Experiments find that SrMoO4 (I41/a, scheelite, along a) has a thermal conductivity of 0.04 W/(cm K).
Experiment gives W a thermal conductivity of 1.5 W/(cm K).
Experiments find that Mo (700 K) has a thermal conductivity of 1.22 W/(cm K).
Experiment gives C (Fd-3m, diamond, high purity, 300 K) a thermal conductivity of 20 W/(cm K).
Experiment gives Au (99.999+% pure, recommended value, 70 K) a thermal conductivity of 3.58 W/(cm K).
Experiment gives Al2O3 (R-3c, corundum, ruby, lightly Cr-doped, 300 K) a thermal conductivity of 0.42 W/(cm K).
Experiment gives GaN (film, 3e+18 carriers per cm³, n-type, HVPE film on sapphire (0001), 300 K) a thermal conductivity of 1.1 W/(cm K).
Experiment gives SiC (P63mc, 1.4e+16 carriers per cm³, 6H, p-type, in the basal plane, 298 K) a thermal conductivity of 4 W/(cm K).
Experiments find that Fe (973 K) has a thermal conductivity of 0.33 W/(cm K).
Experiment gives W (291 K) a thermal conductivity of 1.634 W/(cm K).
Experiment gives Cu (100 K) a thermal conductivity of 4.85 W/(cm K).
Experiments find that BN (F-43m, polycrystal, cubic, peak value over temperature; compact pressed at 2440 C for 4-6 min) has a thermal conductivity of 9 W/(cm K).
Experiments find that In0.04Ga0.96As (undoped or lightly doped, 298 K) has a thermal conductivity of 0.18 W/(cm K).
Experiment gives Sb (rhombohedral, 298 K) a thermal conductivity of 0.244 W/(cm K).
Experiment gives Al2O3 (ruby, Cr-doped, 1.6e19 cm-3, 300 K) a thermal conductivity of 0.42 W/(cm K).
Experiments find that C (Fd-3m, film, diamond, CVD dome) has a thermal conductivity of 12.5 W/(cm K).
Experiments find that Si (298 K) has a thermal conductivity of 1.412 W/(cm K).
Experiments find that GaN (hexagonal) has a thermal conductivity of 2.2 W/(cm K).
Experiments find that Nd (polycrystal, provisional value, 298.2 K) has a thermal conductivity of 0.165 W/(cm K).
Experiment gives B4C (ceramic, hot-pressed, density 2.5 g/cm3, 673.2 K) a thermal conductivity of 0.2 W/(cm K).
Experiments find that Nb (annealed) has a thermal conductivity of 0.44 W/(cm K).
Experiments find that Nb (Im-3m, bcc, 673 K) has a thermal conductivity of 0.607 W/(cm K).
Experiments find that C (film, diamond, freestanding CVD film, approximate, 373 to 403 K) has a thermal conductivity of 10 W/(cm K).
Experiment gives InAs (300 K) a thermal conductivity of 0.27 W/(cm K).